Values from experiment

[experimental] AgGaGe1.5Se5 (orthorhombic): unit cell = a = 12.473 Å, b = 23.849 Å, c = 7.126 Å
[experimental] Nd1.8Sr1.2Cu2O6: unit cell = a = 3.837 Å, c = 19.952 Å
[experimental] CeSI (α, orthorhombic): unit cell = a = 7.35 Å
[experimental] RhPSe (pyrite-type derivative, ordered, 298 K): unit cell = a = 5.795 Å
[experimental] Tb4CoB13 (P4/mnc, 298 K): unit cell = a = 7.338 Å, c = 6.945 Å
[experimental] CeRuSn3 (LaRuSn3 type): unit cell = a = 9.726 Å
[experimental] (NO)Al11O17 (beta alumina, ideal formula; beta alumina normally has excess cation): unit cell = a = 5.597 Å, c = 22.71 Å
[experimental] KNO3 (II, 298 K): unit cell = a = 5.412 Å, b = 9.157 Å, c = 6.421 Å